Laboratory data

## SiC (P63mc, α, wurtzite)
Measured results
unit cell: a = 3.081 Å, c = 5.039 Å